Measured properties

Researchers measured CrO2 (P42/mnm, powder, rutile, typical value for magnetic recording particles, possibly lightly doped) and found that its Curie temperature is 125 °C.
Researchers measured Ni0.5Zn0.5Fe2O4 (ceramic) and found that its Curie temperature is 250 °C.
When MgFe2O4 (spinel, 0.23 Mg on A sites) is measured, the Curie temperature is 331 °C.
Researchers measured Ni0.758Fe0.219Mo0.023 (75.5Ni-20.8Fe-3.7Mo by weight, slowly cooled) and found that its Curie temperature is 440 °C.
When Ni0.75Pt0.25 is measured, the Curie temperature is 86 °C.
Researchers measured LiFe5O8 and found that its Curie temperature is 645 °C.
When PtCo (approximate, commercial magnet, 23.3 wt% Co) is measured, the Curie temperature is 480 °C.
When Eu0.6Y2.4Fe3.7Ga1.3O12 (film, ferrimagnetic garnet, listed as Neel temperature) is measured, the Curie temperature is 123 °C.
Researchers measured Dy and found that its Curie temperature is -185 °C.
Researchers measured Ni0.777Fe0.223 (γ, 78.5 wt% Ni permalloy) and found that its Curie temperature is 600 °C.
When Fe (α) is measured, the Curie temperature is 771 °C.
Researchers measured Fe82B10Si8 (amorphous) and found that its Curie temperature is 400 °C.
Researchers measured Mn4N (ordered face-centred) and found that its Curie temperature is 465 °C.
Researchers measured Co (99% Co, annealed) and found that its Curie temperature is 1120 °C.
Researchers measured Mn0.55Zn0.37Fe2.08O4 (ceramic, hot-pressed, porosity below 0.1%, nominal composition) and found that its Curie temperature is 150 °C.
When CoFe2O4 (grown from melt) is measured, the Curie temperature is 510 °C.
Researchers measured Ni0.776Fe0.224 (78.5Ni-21.5Fe by weight, rapidly cooled) and found that its Curie temperature is 580 °C.
When AlMnCu2 (Heusler alloy) is measured, the Curie temperature is 310 °C.
Researchers measured Ni (purity above 98%) and found that its Curie temperature is 354 °C.
When Fe (soft iron, commercial purity) is measured, the Curie temperature is 770 °C.
When Fe3C (cohenite) is measured, the Curie temperature is 215 °C.
Researchers measured Co and found that its Curie temperature is 1144 °C.
Researchers measured Fe2Zr (Fd-3m, MgCu2 type, stoichiometric composition) and found that its Curie temperature is 364 °C.
Researchers measured FePd (P4/mmm, ordered tetragonal, AuCu type) and found that its Curie temperature is 470 °C.